When BiAl3(PO4)2(OH)6 (waylandite, calculated from X-ray cell) is measured, the density is 4.08 g/cm³.

Researchers measured NiAl2O4 (Fd-3m, spinel) and found that its density is 4.52 g/cm³.

Researchers measured PtS (cooperite) and found that its density is 10.254 g/cm³.

When Rb2SiF6 (293 K) is measured, the density is 3.332 g/cm³.

Researchers measured Fe3O4 (magnetite, pure, 298 K) and found that its density is 5.18 g/cm³.

Researchers measured (NH4)2(UO2)2(PO4)2(H2O)6 (P4/ncc, uramphite, calculated from X-ray cell) and found that its density is 3.26 g/cm³.

Researchers measured Y (given as specific gravity) and found that its density is 4.457 g/cm³.

Researchers measured GaSb (cubic, 298 K) and found that its density is 5.6137 g/cm³.